compound & method & elastic constant C14 [GPa] \\
\hline
MgCO3 (R-3c, magnesite) & experiment & -19 \\
Cr2O3 (eskolaite, 298 K) & experiment & -19 \\
SiO2 (quartz, adiabatic) & experiment & 18 \\
LiNbO3 (298 K) & experiment & 8.3 \\
CaCO3 (calcite, 298 K) & experiment & -20.5 \\
Te & experiment & 13.1 \\
SiO2 (quartz) & experiment & -17.6 \\
SiO2 (α (trigonal), 298 K) & experiment & -17.8 \\
Hg (R-3m, α-Hg, 83 K) & experiment & 4.7 \\
Hg (rhombohedral, 83 K) & experiment & 4.7 \\
CaMg(CO3)2 (dolomite, 298 K) & experiment & -19.5 \\
CaCO3 (R-3c, calcite) & experiment & -20.5 \\
La3Ga5SiO14 (P321, langasite, 293 K) & experiment & 14.4 \\
LiNbO3 (R3c) & experiment & 8.5 \\
V2O3 (273 K) & experiment & 17 \\
SiO2 (α quartz, constant electric field, 298 K) & experiment & 18.25 \\